Reported measurements

When Ge is measured, the Debye temperature is 360 K.
When Sn (limit at 0 K, calorimetric) is measured, the Debye temperature is 200 K.
When InSb (cubic) is measured, the Debye temperature is 202 K.
When Co (from low-temperature heat capacity, calorimetric) is measured, the Debye temperature is 445 K.